Values from experiment

CsF (Fm-3m, rock-salt, 298 K) was studied experimentally, and its unit cell equals a = 6.01 Å. Bi3GaSb2O11 (cubic) was studied experimentally, and its unit cell equals a = 9.491 Å. Rh5Si3 (orthorhombic) was studied experimentally, and its unit cell equals a = 10.07 Å, b = 5.3 Å, c = 3.88 Å. Ta2Pd3Se8 was studied experimentally, and its unit cell equals a = 15.152 Å, b = 10.631 Å, c = 3.54 Å. As measured, Ce0.95Sb (Fm-3m, rocksalt) is found to have a unit cell of a = 6.424 Å. As measured, Cr2GeC (P63/mmc, Cr2AlC type) is found to have a unit cell of c = 12.08 Å. GdRu3B2 (P6/mmm, hexagonal CeCo3B2 type) was studied experimentally, and its unit cell equals a = 5.508 Å, c = 3.018 Å. As measured, SnP2O7 (Pa-3, cubic) is found to have a unit cell of a = 23.826 Å. As measured, Tl2Ba2CaCu2O8 (powder, 2212 layered perovskite, main phase of sample with nominal composition Tl2Ba2Ca2Cu3O10+x) is found to have a unit cell of a = 3.85 Å, c = 29.3 Å. As measured, Ba4.2Nd8.2BiTi18O54 (ceramic, subcell, ignoring doubled c) is found to have a unit cell of c = 3.852 Å. GeI2 (hexagonal) was studied experimentally, and its unit cell equals a = 4.249 Å, c = 6.833 Å. As measured, AgGaS2 (I-42d, powder, chalcopyrite, 301 K) is found to have a unit cell of a = 5.756 Å, c = 10.299 Å. As measured, Pu2Ge3 (P6/mmm, pseudo-AlB2 type) is found to have a unit cell of a = 3.975 Å, c = 4.198 Å. As measured, MnTiO3 (perovskite (GdFeO3 type), MnTiO3 III, extrapolated to ambient pressure, 298 K) is found to have a unit cell of a = 5.145 Å, b = 5.328 Å, c = 7.46 Å. As measured, PtPb (P63/mmc, NiAs type (B8)) is found to have a unit cell of a = 4.25 Å, c = 5.46 Å. As measured, Co2.51Fe0.49Sn2S2 (trigonal) is found to have a unit cell of a = 5.367 Å, c = 13.207 Å. As measured, PrYbS3 (NdYbS3 type) is found to have a unit cell of a = 12.56 Å, b = 9.45 Å, c = 3.87 Å. As measured, AuTl2 (I4/mcm, CuAl2 type (C16), metastable, splat cooled) is found to have a unit cell of a = 7.07 Å, c = 5.55 Å. As measured, Fe3O4 (powder, magnetite) is found to have a unit cell of a = 8.385 Å. As measured, FePO4 (heterosite, axes with b longest, not standard Pnma setting) is found to have a unit cell of a = 5.792 Å, b = 9.821 Å, c = 4.788 Å. KNbO3 (powder, orthorhombic, Bmm2 setting, 298 K) was studied experimentally, and its unit cell equals a = 5.705 Å, b = 3.977 Å, c = 5.698 Å. YGe2 (I41/amd, ThSi2 type) was studied experimentally, and its unit cell equals a = 4.06 Å, c = 13.68 Å. As measured, SrCd4.67Zn1.04 (P-62m, hP468) is found to have a unit cell of a = 27.755 Å, c = 15.755 Å. As measured, S (monoclinic) is found to have a unit cell of a = 10.9 Å, b = 10.9 Å, c = 11 Å. As measured, HfSiO4 (I41/amd) is found to have a unit cell of a = 6.581 Å, c = 5.967 Å. As measured, H2O (P63/mmc, ice Ih, 273 K) is found to have a unit cell of a = 4.513 Å, c = 7.352 Å. As measured, Al2O3(As2O5)3(H2O)10 (orthorhombic cell, Z = 2) is found to have a unit cell of a = 12.3 Å, b = 4.64 Å, c = 8.61 Å. Na4XeO6(H2O)6 (orthorhombic) was studied experimentally, and its unit cell equals a = 18.44 Å, b = 10.103 Å, c = 5.873 Å. NH4Cl (Pm-3m, salammoniac) was studied experimentally, and its unit cell equals a = 3.877 Å. CrO3 (orthorhombic) was studied experimentally, and its unit cell equals b = 8.557 Å. NbB2 (P6/mmm, C32) was studied experimentally, and its unit cell equals a = 3.1 Å, c = 3.31 Å. GeSb4Te4 (trigonal) was studied experimentally, and its unit cell equals a = 4.247 Å, c = 17.483 Å.